Values from experiment

By experiment, one obtains for Fe0.3Ni0.7 (γ, chemical interdiffusion, for Ni, 1273 to 1563 K) an activation energy of diffusion of 73.4 kcal/mol.